[experimental] Ba3(PO4)2 (298 K): formation enthalpy = -992 kcal/mol
[experimental] RbCl (298 K): formation enthalpy = -103.4 kcal/mol
[experimental] Cr2O3(H2O)3 (298 K): formation enthalpy = -517 kcal/mol
[experimental] In2S3: formation enthalpy = -82.8 kcal/mol
[experimental] MgH2 (tetragonal): formation enthalpy = -18.6 kcal/mol
[experimental] Na2O2: formation enthalpy = -122 kcal/mol
[experimental] Y(OH)3: formation enthalpy = -338 kcal/mol
[experimental] CuCl (298 K): formation enthalpy = -34 kcal/mol
[experimental] SrO (298 K): formation enthalpy = -141.1 kcal/mol
[experimental] Lu(NO3)3(H2O)5 (298 K): formation enthalpy = -646.26 kcal/mol
[experimental] Nb1.136S2 (298 K): formation enthalpy = -92.8 kcal/mol
[experimental] CrCl3(H2O)6: formation enthalpy = -581.2 kcal/mol
[experimental] PbSO4 (II, 298 K): formation enthalpy = -219.5 kcal/mol
[experimental] Mg2SiO4 (298 K): formation enthalpy = -520.53 kcal/mol
[experimental] Pb2O (298 K): formation enthalpy = -51.2 kcal/mol
[experimental] PrCl3(H2O)7 (298 K): formation enthalpy = -758.76 kcal/mol